Measured properties

According to lab measurements, BaFe12O19 (P63/mmc, 298 K) has a unit cell of a = 5.892 Å, c = 23.198 Å.
In the laboratory, Ca12Al14O33 (cubic, anhydrous) shows a unit cell of a = 11.988 Å.
In the laboratory, CrSi2 (P6222, C40 type, 298 K) shows a unit cell of a = 4.431 Å.
According to lab measurements, Cu2ZnSnS4 (I-4, kesterite) has a unit cell of a = 5.427 Å, c = 10.854 Å.
In the laboratory, BiNa3 (P63/mmc, Na3As type) shows a unit cell of a = 5.45 Å, c = 9.66 Å.
In the laboratory, InN (P63mc, wurtzite, 298 K) shows a unit cell of c = 5.69 Å.
According to lab measurements, La0.8Ca0.2Cr0.84Co0.1Fe0.06O3 (powder, orthorhombic perovskite) has a unit cell of a = 5.507 Å, b = 7.784 Å, c = 5.507 Å.
According to lab measurements, Si (boron-doped, 5.2e19 cm-3) has a unit cell of a = 5.428 Å.
According to lab measurements, ThN0.692H1.92 (fcc, composition inferred from hydrogen isobars) has a unit cell of a = 5.596 Å.
In the laboratory, Na3AlH6 (α) shows a unit cell of a = 5.408 Å, b = 5.538 Å, c = 7.757 Å.
In the laboratory, DyNiGa (TiNiSi type) shows a unit cell of a = 6.832 Å, b = 4.285 Å, c = 7.323 Å.
In the laboratory, Cu0.025Mg0.975O (powder) shows a unit cell of a = 4.212 Å.